Values from experiment

GaP (F-43m, zincblende, indirect, X minimum, 300 K) by measurement -> band gap 2.26 eV
SiC (R3m, 15R, indirect, exciton energy gap (exciton binding energy not added), low temperature, optical absorption and luminescence) by measurement -> band gap 2.99 eV
Bi2Te4Ge by measurement -> band gap 0.23 eV
Si (undoped, 298 K) by measurement -> band gap 1.12 eV
NaInO2 (powder) by measurement -> band gap 3.9 eV
BiOF (P4/nmm, matlockite (PbFCl) type) by measurement -> band gap 3.6 eV
TlGaSn2Se6 (trigonal) by measurement -> band gap 1.86 eV
K1.46Sn3.09Bi7.45Se15 (monoclinic, approximate) by measurement -> band gap 0.39 eV